Laboratory data

BeO (for Be, 1773 to 2273 K) was studied experimentally, and its diffusion prefactor D0 equals 5.8e-05 cm²/s.
As measured, Fe (Im-3m, α (bcc), for Mo) is found to have a diffusion prefactor D0 of 150 cm²/s.
As measured, Ge (interstitial, for Cu, 623 to 1023 K) is found to have a diffusion prefactor D0 of 0.004 cm²/s.
Si (amorphous, film, undoped a-Si:H, 10 at.% H, capacitively coupled glow discharge, deuterium tracer, for H) was studied experimentally, and its diffusion prefactor D0 equals 0.001 cm²/s.
Zn (for In, 544 to 686 K) was studied experimentally, and its diffusion prefactor D0 equals 0.062 cm²/s.
Nb (intrinsic diffusion coefficient, for V, 1677 to 2023 K) was studied experimentally, and its diffusion prefactor D0 equals 2.9 cm²/s.
As measured, ZnTe (for Zn, 940 to 1350 K) is found to have a diffusion prefactor D0 of 14 cm²/s.
Fe0.9669Cr0.0331 (polycrystal, for Cr, 1223 to 1473 K) was studied experimentally, and its diffusion prefactor D0 equals 0.35 cm²/s.
SiO2 (amorphous, isotope Ne-20, for Ne, 713 to 1258 K) was studied experimentally, and its diffusion prefactor D0 equals 0.000221 cm²/s.
Nb0.90U0.10 (polycrystal, for Nb, 1973 to 2173 K) was studied experimentally, and its diffusion prefactor D0 equals 5.2 cm²/s.
Si (amorphous, film, a-Si:H, 10 at.% H, n-type, 1e-3 PH3/SiH4 in gas, corrected to 1000 A diffusion distance, for H) was studied experimentally, and its diffusion prefactor D0 equals 0.05 cm²/s.
Ta (bcc, divacancy term of two-exponential fit, for Ta) was studied experimentally, and its diffusion prefactor D0 equals 10 cm²/s.
As measured, Si (for Bi, 1373 to 1623 K) is found to have a diffusion prefactor D0 of 1040 cm²/s.
As measured, Cr (solid solution, for C, 1073 to 1773 K) is found to have a diffusion prefactor D0 of 0.0083 cm²/s.
As measured, Zr (α, diffusion noted as anisotropic, for O, 673 to 873 K) is found to have a diffusion prefactor D0 of 9.4 cm²/s.
SiO2 (amorphous, film, arsenosilicate glass source, 2.5 mol %, Ar, for As) was studied experimentally, and its diffusion prefactor D0 equals 1.63 cm²/s.
Ni (for As, 1239 to 1634 K) was studied experimentally, and its diffusion prefactor D0 equals 1.39 cm²/s.
As measured, Zn0.9915Ag0.0085 (for Zn, in the basal plane, 618 to 693 K) is found to have a diffusion prefactor D0 of 0.26 cm²/s.
InP (F-43m, zincblende, for In, 1111 to 1253 K) was studied experimentally, and its diffusion prefactor D0 equals 100000 cm²/s.
ZnO (for H, 473 to 923 K) was studied experimentally, and its diffusion prefactor D0 equals 0.03 cm²/s.
Cu (polycrystal, for Rh, 1023 to 1348 K) was studied experimentally, and its diffusion prefactor D0 equals 3.3 cm²/s.
As measured, Ti (α, interdiffusion, solid solution range, for Ga, 873 to 1133 K) is found to have a diffusion prefactor D0 of 0.00044 cm²/s.
PbCl2 (vacancy mechanism, for Cl, 370 to 625 K) was studied experimentally, and its diffusion prefactor D0 equals 0.00103 cm²/s.
GaAs (for S, 1173 to 1348 K) was studied experimentally, and its diffusion prefactor D0 equals 0.0002 cm²/s.
V (polycrystal, for C, 333 to 438 K) was studied experimentally, and its diffusion prefactor D0 equals 0.0045 cm²/s.
As measured, AgBr (for Cd, 573 to 678 K) is found to have a diffusion prefactor D0 of 10000 cm²/s.
As measured, Ni (Fm-3m, fcc, self-diffusion, for Ni) is found to have a diffusion prefactor D0 of 1.3 cm²/s.
Ge (for Ga, 1000 to 1200 K) was studied experimentally, and its diffusion prefactor D0 equals 20 cm²/s.
As measured, ZnS (sulphur pressure 0.5 atm, for S, 973 to 1163 K) is found to have a diffusion prefactor D0 of 29000 cm²/s.
Fe (γ, 4.0 at% C, for C, 1023 to 1573 K) was studied experimentally, and its diffusion prefactor D0 equals 0.14 cm²/s.
As measured, Fe (γ, for N) is found to have a diffusion prefactor D0 of 0.033 cm²/s.
As measured, Fe (polycrystal, γ, for S, 1173 to 1523 K) is found to have a diffusion prefactor D0 of 1.7 cm²/s.